Laboratory data

As measured, CoSO4(H2O)7 (at 589 nm, least principal value) is found to have a refractive index of 1.477. FeCO3 (R-3c, at 589 nm, siderite, natural crystal, about 1% MnO, along c) was studied experimentally, and its refractive index equals 1.6331. PbF2 (at 600 nm) was studied experimentally, and its refractive index equals 1.7649. HfO2 (film, at 1000 nm) was studied experimentally, and its refractive index equals 1.97. Na2Mg5(PO4)4(H2O)7 (at 589 nm, greatest principal value) was studied experimentally, and its refractive index equals 1.543. As measured, SnO2 (P42/mnm, cassiterite, green light, in the basal plane) is found to have a refractive index of 2.0115. As measured, CaFeSi2O6 (C2/c, at 535 nm, hedenbergite, natural crystal from Tunaberg, middle principal value) is found to have a refractive index of 1.7411. As measured, AlAs (F-43m, zincblende, wavelength between 540 and 590 nm) is found to have a refractive index of 3.3. As measured, Pb3Zn3TeO6(VO4)2 (at 589 nm, cheremnykhite, least principal value) is found to have a refractive index of 1.986. As measured, H3PO4 (at 589 nm, least principal value) is found to have a refractive index of 1.455. Si (at 1660 nm, cubic) was studied experimentally, and its refractive index equals 3.47. Rb2Ni(SO4)2(H2O)6 (at 656 nm, least principal value) was studied experimentally, and its refractive index equals 1.4874. As measured, LiOH (at 589 nm) is found to have a refractive index of 1.46. As measured, SiO2 (amorphous, film, thermal oxide grown at 800 C on Si(111)) is found to have a refractive index of 1.4733. Li2SO4(H2O) (at 587.6 nm, least principal value, 298 K) was studied experimentally, and its refractive index equals 1.4616. CoCl2(H2O)2 (at 589 nm, middle principal value) was studied experimentally, and its refractive index equals 1.662. CdS (at 1000 nm, hexagonal, along c, 298 K) was studied experimentally, and its refractive index equals 2.352. As measured, NaNO2 (least principal value) is found to have a refractive index of 1.3395. Al2(OH)4SO4(H2O)3 (at 589 nm, greatest principal value) was studied experimentally, and its refractive index equals 1.545. KH2PO4 (at 633 nm) was studied experimentally, and its refractive index equals 1.5095. KAlSiO4 (at 589 nm, kalsilite, in the basal plane) was studied experimentally, and its refractive index equals 1.537. Na0.38K0.008Ca0.612Al1.612Si2.388O8 (at 589 nm, labradorite, natural sample, formula from mol% Ab-An-Or, least principal value) was studied experimentally, and its refractive index equals 1.56. LiNbO3 (at 310 nm, along c) was studied experimentally, and its refractive index equals 2.49. Al2SiO5 (at 589 nm, andalusite, mean of the principal indices) was studied experimentally, and its refractive index equals 1.64.